- CaSO4(H2O)0.5 (bassanite, 298 K): monoclinic angle β (experimental) 90.27 °
- Pu (β, monoclinic, 463 K): monoclinic angle β (experimental) 92.13 °
- NiSe1.25 (powder, monoclinic, distorted NiAs type, 293 K): monoclinic angle β (experimental) 90.52 °
- CuAl (η, monoclinic): monoclinic angle β (experimental) 55.04 °
- SrBi2O4 (powder): monoclinic angle β (experimental) 95.5 °
- KYP4O12 (α): monoclinic angle β (experimental) 91.19 °
- CuMnO2 (crednerite): monoclinic angle β (experimental) 104 °
- Ca(NH2BH3)2(NH3) (monoclinic): monoclinic angle β (experimental) 120.8 °
- Pb2Cu(OH)(AsO4)(SO4) (arsentsumebite): monoclinic angle β (experimental) 112.6 °
- Na2CdGe2S6 (monoclinic): monoclinic angle β (experimental) 98.869 °
- SiO2 (α-tridymite, monoclinic): monoclinic angle β (experimental) 105.6 °
- UO4(H2O)4 (studtite): monoclinic angle β (experimental) 93.9 °
- Sb2Te2I(AlI4) (monoclinic): monoclinic angle β (experimental) 97.905 °
- PdP2 (monoclinic, I2/a cell setting): monoclinic angle β (experimental) 111.8 °
- Nd2SiO5 (RE2[SiO4]O structure type A): monoclinic angle β (experimental) 108.3 °
- FeSO4(H2O)7 (monoclinic, cell with Z = 8): monoclinic angle β (experimental) 104.26 °